compound & method & saturation magnetisation [T] \\
\hline
Y3Ga0.9In0.48Fe3.62O12 (garnet, 293 K) & experiment & 0.057 \\
MnAl (P4/mmm, film, L1_0) & experiment & 0.452 \\
Fe (powder, approximate value) & experiment & 2.136 \\
Co69Fe4Ni1Mo2B12Si12 (amorphous, metallic glass, saturation induction) & experiment & 0.7 \\
Gd2Co17 (300 K) & experiment & 0.75 \\
Sr0.8La0.2Fe11.8Co0.2O19 (ceramic, M-type hexaferrite, crystallites aligned along c) & experiment & 0.45 \\
Co & experiment & 1.87 \\
BaFe12O19 (P63/mmc, M-type hexaferrite, bulk, flux grown) & experiment & 0.454 \\
MgAl0.8Fe1.2O4 & experiment & 0.0054 \\
LuFeO3 (orthoferrite, weak net moment) & experiment & 0.0119 \\
Co (P63/mmc, hcp) & experiment & 1.787 \\
NiFe2O4 (0 K) & experiment & 0.377 \\
Eu1.45Ca1.1Y0.45Fe3.9Si0.6Ge0.5O12 (film) & experiment & 0.0218 \\
Fe (nominally pure) & experiment & 2.2 \\
DyFeO3 (orthorhombic distorted perovskite, weak ferromagnetism of canted antiferromagnet, along c) & experiment & 0.0127 \\
Ni0.438Fe0.562 (polycrystal, solid solution, composition converted from nominal wt%, annealed in H2 at 1140 C) & experiment & 1.5 \\